Laboratory data

compound, source, melting point [°C]
NaMnCl3 (reported as congruent), measured, 440
Al6Si2O13 (mullite), measured, 1860
Fe2O3 (hexagonal), measured, 1562
Nd(NO3)3(H2O)6, measured, 70
K2CO3, measured, 880
Sb2O3 (at 8.5 mm Hg), measured, 655
Ca(VO3)2 (incongruent), measured, 775
LaF3 (P63/mcm), measured, 1493
"Rh (Fm-3m, cubic close packed)", measured, 1965
Gd3Ga5O12, measured, 1750
"GaP (F-43m, zinc blende)", measured, 1465
W (approximate), measured, 3410
LaCl3, measured, 885
ReB2 (approximate), measured, 2400
BaHg4 (congruent), measured, 517
Rb3SmCl6 (β), measured, 832
Cu2CoGeS4 (congruent), measured, 1050
"Al2O3 (R-3c, corundum, approximate)", measured, 2020
MgSiO3 (enstatite), measured, 1557
Ti(NO3)4 (anhydrous), measured, 58
"ZnTe (F-43m, zinc blende)", measured, 1292
PoBr2 (approximate), measured, 275
Mg, measured, 649
S4N4H4, measured, 152
ClO2F3 (solid), measured, -81.2
"Nb3Ge2 (incongruent, peritectic; homogeneity range 40-43 at.% Ge)", measured, 2040
CrO3, measured, 190
Pb(PO3)2, measured, 670
BeO (approximate), measured, 2500
B9H15 (normal isomer (n-B9H15)), measured, 2.6
"TiO2 (P42/mnm, rutile)", measured, 1860
Pm (bcc), measured, 1042